Laboratory data

When MnCo2O4 (fit above 300 K) is measured, the Curie-Weiss temperature is -380 K.
Researchers measured TiF3 (R-3c, VF3 type) and found that its Curie-Weiss temperature is -75 K.
Researchers measured KMnF3 and found that its Curie-Weiss temperature is -158 K.
Researchers measured (La0.4Pr0.6)1.2Sr1.8Mn2O7 (Curie-Weiss fit to high-temperature susceptibility, phase-separated state) and found that its Curie-Weiss temperature is 255 K.
When CrCl3 (Curie-Weiss fit to paramagnetic susceptibility) is measured, the Curie-Weiss temperature is 32.5 K.
When Au0.98Mn0.02 (annealed spin-glass alloy, Curie-Weiss fit between T0 and 2T0) is measured, the Curie-Weiss temperature is -1.5 K.
Researchers measured Gd2S3 (Pnma) and found that its Curie-Weiss temperature is -8 K.
When CsCr0.94Al0.06F4 (P-62m, polycrystal, Curie-Weiss fit above 250 K) is measured, the Curie-Weiss temperature is -130 K.
Researchers measured Pb0.936Gd0.064Te (Curie-Weiss fit with diamagnetic host term) and found that its Curie-Weiss temperature is -2.6 K.
When La0.4Y0.6TiO3 (Pnma, fit with temperature-independent term) is measured, the Curie-Weiss temperature is -20 K.
Researchers measured MnCr2S3.9Se0.1 (Fd-3m, spinel) and found that its Curie-Weiss temperature is -23 K.
Researchers measured FeO (f.c.c.) and found that its Curie-Weiss temperature is -570 K.
Researchers measured Y2BaCuO5 (green phase) and found that its Curie-Weiss temperature is -35 K.
When NpIr2 (Fd-3m, MgCu2 type) is measured, the Curie-Weiss temperature is -120 K.
Researchers measured CeAl3 (Curie-Weiss behaviour down to 10 K) and found that its Curie-Weiss temperature is -40 K.
When TbPd2Si (Pnma, Fe3C type) is measured, the Curie-Weiss temperature is 16 K.
When Cu0.99918Mn0.00082 (annealed, quenched-melt ingot) is measured, the Curie-Weiss temperature is -1.7 K.
When YbMnO3 (orthorhombic, sample from wet-chemical hexagonal precursor) is measured, the Curie-Weiss temperature is -83 K.
Researchers measured NiCl2 (hexagonal) and found that its Curie-Weiss temperature is 68 K.
When PrNiGe2 (Cmcm, CeNiSi2 type) is measured, the Curie-Weiss temperature is 5 K.
Researchers measured MnGeO3 (Pbca, orthopyroxene, Curie-Weiss fit above about 50 K) and found that its Curie-Weiss temperature is -54 K.
When TbZn2 (Imma, KHg2 type) is measured, the Curie-Weiss temperature is 58 K.
Researchers measured FeTiO3 (R-3, ilmenite) and found that its Curie-Weiss temperature is 17 K.
When MgAl1.2Mn0.8O4 (cubic spinel) is measured, the Curie-Weiss temperature is -165 K.
Researchers measured TbIr2Si2 (I) and found that its Curie-Weiss temperature is 42 K.
Researchers measured K3VF6 and found that its Curie-Weiss temperature is -14 K.
Researchers measured Ru(NH3)6Cl3 and found that its Curie-Weiss temperature is -0.036 K.
When Pr2.4Ir1.6O7 (Fd-3m, polycrystal, pyrochlore, off-stoichiometric Pr(2+x)Ir(2-x)O(7+delta), x = 0.4(3), delta undetermined; fit above 100 K with constant term) is measured, the Curie-Weiss temperature is -13 K.
When Na2Nd2Pb6(PO4)6Cl2 (P63/m, powder, apatite, Curie-Weiss fit above 140 K, mostly crystal-field effect) is measured, the Curie-Weiss temperature is -35.3 K.
Researchers measured Sr2ScO3CoP (polycrystal) and found that its Curie-Weiss temperature is 6.8 K.
Researchers measured Ho and found that its Curie-Weiss temperature is 87 K.
When Mn2Mo(CN)8(H2O)8 (polycrystal, Curie-Weiss fit, paramagnetic state) is measured, the Curie-Weiss temperature is -6.052 K.